Experimental results

According to lab measurements, TiN0.26H0.15 (P63/mmc, disordered hexagonal) has a unit cell of a = 2.978 Å, c = 4.795 Å.